Measured properties

As measured, SnO (P4/nmm, tetragonal, 298.15 K) is found to have a standard entropy of 56.5 J/(mol K). NiSb (γ, 298 K) was studied experimentally, and its standard entropy equals 78.3 J/(mol K). KAl(SO4)2 (hexagonal, 298 K) was studied experimentally, and its standard entropy equals 204.6 J/(mol K). As measured, PbO (P4/nmm, litharge, tetragonal, B10 type, 298 K) is found to have a standard entropy of 65.3 J/(mol K). As measured, Mg5Al2Si3O10(OH)8 (clinochlore, 298.15 K) is found to have a standard entropy of 410.5 J/(mol K). As (R-3m, As type, 298 K) was studied experimentally, and its standard entropy equals 35 J/(mol K). KNCS (orthorhombic) was studied experimentally, and its standard entropy equals 124 J/(mol K). MgSO4(H2O)7 (P212121, epsomite, 298 K) was studied experimentally, and its standard entropy equals 372 J/(mol K). As measured, BeSO4 (α, tetragonal, 298 K) is found to have a standard entropy of 77.9 J/(mol K). Mo (298 K) was studied experimentally, and its standard entropy equals 27.5 J/(mol K). Na2SO4 (298.15 K) was studied experimentally, and its standard entropy equals 149.58 J/(mol K). SnO2 (tetragonal, 298.15 K) was studied experimentally, and its standard entropy equals 49 J/(mol K).